Values from experiment

In the laboratory, Ca2AlNbO6 (ceramic, at 7.02 GHz) shows a static permittivity of 27.

According to lab measurements, (CaTiO3)0.75(SmAlO3)0.25 (ceramic, perovskite, at microwave frequency) has a static permittivity of 51.

According to lab measurements, ZnTe has a static permittivity of 9.9.

In the laboratory, BaTiO3 (ceramic, poled, along poling axis, constant strain (clamped)) shows a static permittivity of 1420.